## Li5Sn2 (6c site, for Sn, 298 K)
Experimental results
quadrupole splitting: 0.67 mm/s

## K4Sn(HPO3)3 (for Sn)
Experimental results
quadrupole splitting: 1.74 mm/s

## FeN0.102 (Fm-3m, austenite, Fe with one nearest N, none in second shell (ordered-model fit), for Fe)
Experimental results
quadrupole splitting: 0.67 mm/s

## Sn7F16 (Sn(II) site, for Sn)
Experimental results
quadrupole splitting: 1.312 mm/s

## AuI (approximate average, for Au, 4.2 K)
Experimental results
quadrupole splitting: 4.1 mm/s

## RbFeBr3 (P63cm, powder, same for both Fe sites, for Fe, 1.54 K)
Experimental results
quadrupole splitting: 1.75 mm/s

## FeOOH (powder, β, paramagnetic; annealed at 393 K, for Fe, 298 K)
Experimental results
quadrupole splitting: 0.63 mm/s

## KFe3(SO4)2(OH)6 (powder, jarosite, K-rich natural mineral, Aso mine, for Fe, 290 K)
Experimental results
quadrupole splitting: 1.25 mm/s